| compound | core-level binding energy [eV], measured |
|---|---|
| Cu2ZnSnS4 (film, 2p1/2, for Cu) | 952.4 |
| Li (1s, relative to Fermi level, for Li) | 54.75 |